Researchers measured TeCl4 and found that its density is 2.95 g/cm³. Researchers measured FeCl2 and found that its density is 3.2 g/cm³.